Laboratory data

According to lab measurements, Ir (Fm-3m, fcc, thermal work function) has a work function of 5.03 eV.
In the laboratory, LuB6 (Richardson constant 0.36 A/cm2K2) shows a work function of 3 eV.
In the laboratory, HoB6 (film, coating on metal, extrapolated to 0 K from linear high-temperature fit) shows a work function of 3.42 eV.
According to lab measurements, Ta has a work function of 4 eV.
According to lab measurements, LaB6 ((100) face, clean, bulk B/La = 6.09, 298 K) has a work function of 2.69 eV.
In the laboratory, Mg (average value) shows a work function of 3.67 eV.
According to lab measurements, Mn (approximate) has a work function of 3.95 eV.
In the laboratory, TiC (polycrystal, effective work function for A = 120 A/cm2/K2, vacuum hot-pressed, 1800 K) shows a work function of 4.12 eV.
According to lab measurements, Cr (average of literature values) has a work function of 4.6 eV.
According to lab measurements, SrO has a work function of 2.2 eV.
In the laboratory, Au ((111) face) shows a work function of 5.33 eV.
According to lab measurements, Hg (solid) has a work function of 4.49 eV.